[experimental] GeO (298 K): formation enthalpy = -250 kJ/mol
[experimental] MoCl5 (298 K): formation enthalpy = -527 kJ/mol
[experimental] NaHSO4 (298 K): formation enthalpy = -1130 kJ/mol
[experimental] NaF (villiaumite, 298 K): formation enthalpy = -573 kJ/mol
[experimental] OsO4 (white, 298 K): formation enthalpy = -386 kJ/mol
[experimental] AgI: formation enthalpy = -63 kJ/mol
[experimental] S (β monoclinic, 298 K): formation enthalpy = 0.33 kJ/mol
[experimental] NiCl2 (CdCl2 type): formation enthalpy = -306 kJ/mol
[experimental] TaN (hexagonal, 298 K): formation enthalpy = -252 kJ/mol
[experimental] NaBF4: formation enthalpy = -1840 kJ/mol
[experimental] CaSO4 (298 K): formation enthalpy = -1420 kJ/mol
[experimental] PCl5 (phosphorus reference state is red, 298 K): formation enthalpy = -400 kJ/mol
[experimental] NbC (298 K): formation enthalpy = -139 kJ/mol
[experimental] ZrO2 (298 K): formation enthalpy = -1080 kJ/mol
[experimental] AuCl (orthorhombic, 298.15 K): formation enthalpy = -35 kJ/mol
[experimental] TaN (hcp, 298 K): formation enthalpy = -243 kJ/mol
[experimental] LaC2 (tetragonal): formation enthalpy = -79 kJ/mol
[experimental] KBr (Fm-3m, B1, 298 K): formation enthalpy = -392 kJ/mol
[experimental] PbSO4 (Pnma, anglesite, 298 K): formation enthalpy = -920 kJ/mol
[experimental] Hg(NO3)2(H2O)0.5: formation enthalpy = -389 kJ/mol
[experimental] CaCO3 (calcite, 298 K): formation enthalpy = -1210 kJ/mol
[experimental] KO2 (CaC2 type): formation enthalpy = -285 kJ/mol
[experimental] POBr3 (298 K): formation enthalpy = -458 kJ/mol
[experimental] TiCl3 (298 K): formation enthalpy = -722 kJ/mol
[experimental] Mg2Pb (Fm-3m, calcium fluoride structure): formation enthalpy = -52 kJ/mol
[experimental] Na4V2O7 (hexagonal, 298 K): formation enthalpy = -2920 kJ/mol
[experimental] MnCO3 (rhodochrosite, 298.15 K): formation enthalpy = -893 kJ/mol
[experimental] RbH: formation enthalpy = -54 kJ/mol
[experimental] (BiO)2SeO3 (determinations scatter widely, none recommended, 298.15 K): formation enthalpy = -884 kJ/mol
[experimental] Pr(NO3)3(H2O)4 (tetrahydrate): formation enthalpy = -2490 kJ/mol
[experimental] Sr3N2 (298 K): formation enthalpy = -391 kJ/mol
[experimental] PrPt (298 K): formation enthalpy = -207 kJ/mol